Laboratory data

## Ga0.34In0.66P (2.5e+16 carriers per cm³, n-type, undoped, solution-grown, 300 K)
Experimental results
electron mobility: 360 cm²/(V s)

## Hg0.8Cd0.2Te (5e+14 carriers per cm³, n-type, 77 K)
Experimental results
electron mobility: 210000 cm²/(V s)